Experimental results

formula	resistivity (lab-measured) [μΩ cm]
Pb (Fm-3m, fcc, 293 K)	20.643
IrSi3 (bulk material, depends strongly on preparation)	400
Co (hcp, 298 K)	6.25
Tb (at standard temperature, along a)	122
Ga (298 K)	15
Pt (273 K)	9.84
Pt0.677Rh0.241Ru0.082	31
Ca (given as electrical conductivity)	3.45
Nb (298 K)	14.9
Ga (along a, 273 K)	50.5
Ni (99.0% Ni, annealed)	8
Pt (273 K)	9.59
Cu (annealed, 123 K)	0.567
Pt (298 K)	10.07
Cu0.726Zn0.274 (cold-worked)	6.13
NaCo2O4 (approximate, in the basal plane, 300 K)	200
Bi2Sr2CaCu2O8 (along b, 250 K)	290
In (200 K)	5.4
Cu2GeTe3 (conductivity, metallic conduction)	256.4
Cu (annealed, 333.15 K)	1.995
Co (bulk)	6.25
(Ca80Al20)99.65Au0.35 (amorphous, metallic glass)	133
Fe (conductivity, reference value at 0 C, 273 K)	8.865
Nb (bcc, 293 K)	14.9